Measured properties

As measured, BiPO4 is found to have a unit cell of a = 4.88 Å, b = 7.07 Å, c = 4.7 Å.
La0.225Y0.135Ca0.64MnO3 (300 K) was studied experimentally, and its unit cell equals a = 5.35 Å, b = 5.37 Å, c = 7.56 Å.
Pd4Si (triclinic) was studied experimentally, and its unit cell equals a = 4.4 Å, b = 7.7 Å, c = 8.99 Å.
As measured, CuAlTe2 (I-42d, chalcopyrite, 300 K) is found to have a unit cell of a = 5.96 Å.